{"formula": "Ag3Co(CN)6 (P-31m, trigonal, to monoclinic phase, approximate, shear-sensitive)", "source": "lab-measured", "transition pressure [GPa]": 0.1}
{"formula": "K (Im-3m, bcc, to fcc, 298 K)", "source": "lab-measured", "transition pressure [GPa]": 11.6}
{"formula": "Tm (R-3m, hR9-Sm, to hP4-La type, 298 K)", "source": "lab-measured", "transition pressure [GPa]": 32}
{"formula": "Sb (tI, incommensurate, to bcc (cI2, W type), 298 K)", "source": "lab-measured", "transition pressure [GPa]": 28}
{"formula": "HfO2 (to PbCl2 type, coordination 9)", "source": "lab-measured", "transition pressure [GPa]": 30}
{"formula": "CoF2 (P42/mnm, rutile, to fluorite type, Co coordination 6 to 8, within a transition sequence)", "source": "lab-measured", "transition pressure [GPa]": 15}
{"formula": "MgH2 (Pca21, δ, to cotunnite structure, Pnma)", "source": "lab-measured", "transition pressure [GPa]": 17}
{"formula": "SiO2 (β-quartz, to α-quartz, 1001 K)", "source": "lab-measured", "transition pressure [GPa]": 0.6}
{"formula": "YH3 (fcc, to metallic state, band gap closure without structural change)", "source": "lab-measured", "transition pressure [GPa]": 23}
{"formula": "H2O (Pn-3m, ice VII, to ice X (proton symmetrization))", "source": "lab-measured", "transition pressure [GPa]": 70}
{"formula": "GaP (ZnS type, to NaCl or NiAs type, coordination 4 to 6)", "source": "lab-measured", "transition pressure [GPa]": 26}
{"formula": "Ce (γ, to α phase, average of forward and reverse)", "source": "lab-measured", "transition pressure [GPa]": 0.68}
{"formula": "Ti (P63/mmc, hcp (hP2-Mg type), to hP3, AlB2 type, 298 K)", "source": "lab-measured", "transition pressure [GPa]": 2}
{"formula": "AlN (P63mc, wurtzite, to rock salt, 298 K)", "source": "lab-measured", "transition pressure [GPa]": 22.9}
{"formula": "KHSO4 (III, to phase IV, 324.6 K)", "source": "lab-measured", "transition pressure [GPa]": 0.5884}
{"formula": "FeSiO3 (clinopyroxene, disproportionation to Fe2SiO4 spinel plus stishovite, 1300 K)", "source": "lab-measured", "transition pressure [GPa]": 10}